Values from experiment

[lab-measured] ZnIn2S4 (photoelectric measurements): band gap = 2.6 eV
[lab-measured] BiCuTeO (approximate): band gap = 0.4 eV
[lab-measured] PbSe (77 K): band gap = 0.17 eV
[lab-measured] GaAs (parabolic DOS onset after zero-loss subtraction, EELS): band gap = 1.5 eV
[lab-measured] CdS (from conductivity slope or optical absorption edge, not stated which, 298 K): band gap = 2.42 eV
[lab-measured] AgGaSe2 (direct, 298 K): band gap = 1.81 eV
[lab-measured] SnSe (orthorhombic distorted rocksalt): band gap = 0.9 eV
[lab-measured] SnI2: band gap = 2.4 eV
[lab-measured] Ga2Se3: band gap = 2.0 eV
[lab-measured] AgInSe2: band gap = 1.18 eV
[lab-measured] Rb3Sb (film): band gap = 1.0 eV
[lab-measured] Na3Sb (n-type photocathode): band gap = 1.1 eV
[lab-measured] AlN (P63mc, wurtzite, direct, 0 K): band gap = 6.25 eV
[lab-measured] GaAs (high purity, 298 K): band gap = 1.42 eV
[lab-measured] HfO2 (film, anodic passive film on the metal): band gap = 5.1 eV
[lab-measured] PbSe (0 K): band gap = 0.14 eV
[lab-measured] CsI (Pm-3m, CsCl type, mostly low-temperature values): band gap = 6.1 eV
[lab-measured] CdS (F-43m, zincblende, direct, 300 K): band gap = 2.53 eV
[lab-measured] Si (p-type): band gap = 1.1 eV
[lab-measured] Ar (Fm-3m, fcc): band gap = 14.19 eV
[lab-measured] C (diamond, 298 K): band gap = 5.19 eV
[lab-measured] SrTiO3 (indirect, EELS and VUV spectroscopy): band gap = 3.25 eV
[lab-measured] AgGaS2: band gap = 2.6 eV
[lab-measured] WO3 (crystalline): band gap = 2.75 eV